Measured properties

According to lab measurements, TiO2 (at 10 GHz) has a static permittivity of 85.
In the laboratory, La5Mg3Ta3O18 (C2/m, ceramic, A-site deficient perovskite, monoclinic I2/m, microwave frequency) shows a static permittivity of 22.
In the laboratory, SiO2 (amorphous, film, PECVD at 250 C, undensified) shows a static permittivity of 4.9.
According to lab measurements, Hg2Cl2 (293 K) has a static permittivity of 9.4.
In the laboratory, InN shows a static permittivity of 13.
In the laboratory, LaAlO3 (K11 and K33 about equal, at 145 GHz) shows a static permittivity of 24.
According to lab measurements, Ca4.35Mg0.65Nb2TiO12 (ceramic, at microwave frequency (about 4 GHz)) has a static permittivity of 41.
In the laboratory, SrTiO3 (ceramic, 298 K) shows a static permittivity of 250.
In the laboratory, Sr3NiTa2O9 (ceramic, perovskite, microwave, about 7 GHz) shows a static permittivity of 23.
According to lab measurements, TiO2 (P42/mnm, rutile, at 3 GHz, 293 K) has a static permittivity of 96.
According to lab measurements, PbSe (Fm-3m, rock salt, low-frequency) has a static permittivity of 250.
According to lab measurements, K2Ni(SO4)2(H2O)6 (third principal value, monoclinic crystal) has a static permittivity of 5.5.